When HgS (four-coordinate structure, for Hg-S) is measured, the bond length is 2.53 Å. Researchers measured BaBiO3 (C2/m, type 2 polymorph, monoclinic I2/m, Bi1 site, average of 6 bonds, for Bi-O, 298 K) and found that its bond length is 2.208 Å. When CdSe (zincblende, for Cd-Se) is measured, the bond length is 2.63 Å. When LiScSiO4 (Pnma, olivine type, T-O(3) bond of tetrahedron, for Si-O) is measured, the bond length is 1.658 Å. When Li0.6CoO2 (R-3m, O3 (alpha-NaFeO2 type), for Co-O) is measured, the bond length is 1.896 Å. Researchers measured Fe40Ni40P20 (amorphous, for Ni-Ni, 298 K) and found that its bond length is 2.47 Å. When Al2SiO5 (Pnnm, andalusite, octahedral Al, mean, for Al-O) is measured, the bond length is 1.9 Å. Researchers measured HgTe (F-43m, zinc blende, for Hg-Te) and found that its bond length is 2.8 Å. Researchers measured H2O (ice, hexagonal, covalent bond within the molecule, for O-H) and found that its bond length is 1.01 Å. When Mo2BC (Mo2BC type (oC16), for Mo-C) is measured, the bond length is 2.08 Å. When LiV2O5 (Cmcm, powder, δ, shortest distance in square pyramid, for V-O) is measured, the bond length is 1.62 Å. Researchers measured NbS2Cl2 (monoclinic, shorter pair of bonds, for Nb-Cl) and found that its bond length is 2.6 Å.